Tl2Ba2CuO6 (approximate) was studied experimentally, and its superconducting temperature equals 85 K.
As measured, YBa2Cu3O7 (ceramic, onset of diamagnetic signal, unirradiated) is found to have a superconducting temperature of 92 K.